{"formula": "Hg0.74Cd0.26Te (film, 2.4e+17 carriers per cm³, n-type, Ga-doped from substrate, Hg-annealed epilayer, Hall, 77 K)", "source": "measured", "electron mobility [cm²/(V s)]": 33000}
{"formula": "AgCl (approximate value, 298 K)", "source": "measured", "electron mobility [cm²/(V s)]": 50}
{"formula": "Ge (film, 6e+19 carriers per cm³, n-type, P-doped, epitaxial, optical Drude mobility)", "source": "measured", "electron mobility [cm²/(V s)]": 249}
{"formula": "InN (film, 1.4e+18 carriers per cm³, n-type, plasma-assisted MBE, Hall)", "source": "measured", "electron mobility [cm²/(V s)]": 1420}
{"formula": "C (Fd-3m, diamond, natural diamond, highest value, Hall)", "source": "measured", "electron mobility [cm²/(V s)]": 2000}
{"formula": "ZnO (n-type)", "source": "measured", "electron mobility [cm²/(V s)]": 230}
{"formula": "GaN (film, 1.5e+17 carriers per cm³, isoelectronic In-doped, n-type, TMIn flow 28 umol/min, on sapphire, Hall)", "source": "measured", "electron mobility [cm²/(V s)]": 550}
{"formula": "CuInSe2 (300 K)", "source": "measured", "electron mobility [cm²/(V s)]": 320}
{"formula": "CdGeAs2 (n-type)", "source": "measured", "electron mobility [cm²/(V s)]": 1000}
{"formula": "SiC (P63mc, 8.3e+16 carriers per cm³, 6H, n-type, commercial crystal, Hall, 293 K)", "source": "measured", "electron mobility [cm²/(V s)]": 55}
{"formula": "In0.2Ga0.8N (film, 3e+17 carriers per cm³, n-type, MOVPE on sapphire at 800 C, 298 K)", "source": "measured", "electron mobility [cm²/(V s)]": 116}
{"formula": "SiC (4H, Hall, 500 K)", "source": "measured", "electron mobility [cm²/(V s)]": 200}